Laboratory data

[experimental] Al2O3 (R-3c, at 999310 nm, sapphire, at 300 GHz): birefringence = 0.33912
[experimental] SiO2 (at 8.5655e+06 nm, quartz, at 35 GHz): birefringence = 0.047